Laboratory data

Cd3As2 (I41cd, α, tetragonal, 300 K) by measurement -> unit cell a = 12.67 Å
NiFe2O4 (Fd-3m, ceramic, spinel, slowly cooled (annealed)) by measurement -> unit cell a = 8.32 Å